Experimental results

- (ZrO2)0.97(Y2O3)0.03 (P42/nmc, ceramic, tetragonal, over 99% dense, spark plasma sintered at 1200 C): density (lab-measured) 6 g/cm³
- PbTe (cubic, 303.2 K): density (lab-measured) 8.2 g/cm³
- Ni0.7Zn0.3Fe2O4 (Fd-3m, ceramic, spinel, X-ray density, spinel phase in composite sintered at 1180 C): density (lab-measured) 5.4 g/cm³
- CaO (cubic, 293 K): density (lab-measured) 3.4 g/cm³
- Ac: density (lab-measured) 10 g/cm³
- Al2O3 (ceramic, hot pressed): density (lab-measured) 4 g/cm³
- Fe (Im-3m, α (bcc), 293 K): density (lab-measured) 7.9 g/cm³
- TiO0.69 (NaCl-related): density (lab-measured) 5 g/cm³